## LaAu0.6Ga3.4 (I4/mmm, Al4Ba type)
Measured results
unit cell: a = 4.4 Å, c = 10.57 Å